Experimental results

- EuS (Fm-3m, cubic): linear thermal expansion coefficient (experimental) 12.6 10⁻⁶/K
- In3Y (293 K): linear thermal expansion coefficient (experimental) 18.2 10⁻⁶/K